formula	smallest direct gap (measured) [eV]
B (amorphous, film, onset of direct absorption, tentative assignment, 0.37 um film, optical absorption, 298 K)	2.08